Values from experiment

## K (for K)
Measured results
activation energy of diffusion: 0.4228 eV

## Si (amorphous, film, self-diffusion, sputter deposited, for Si)
Measured results
activation energy of diffusion: 4.4 eV

## Ta (for N)
Measured results
activation energy of diffusion: 1.6409 eV

## InAs (for Ge, 873 to 1173 K)
Measured results
activation energy of diffusion: 1.17 eV

## ZnSe (Zn- and Se-saturated, for Zn, 1033 to 1423 K)
Measured results
activation energy of diffusion: 3 eV

## Si (neutral-vacancy component only, for B)
Measured results
activation energy of diffusion: 3.46 eV

## Cu0.9Au0.1 (fcc, chemical diffusion (interdiffusion), short-range-ordered alloy, for Au)
Measured results
activation energy of diffusion: 2.09 eV

## Ta (dilute limit, for D)
Measured results
activation energy of diffusion: 0.153 eV